compound, source, static permittivity
"KBr (Fm-3m, NaCl structure, 300 K)", experimental, 4.92
Si (298 K), experimental, 11.8